Experimental results

[experimental] CdTe (F-43m, cubic ZnS structure): elastic constant C12 = 36.8 GPa
[experimental] (NH4)2BeF4 (200 K): elastic constant C12 = 13.5 GPa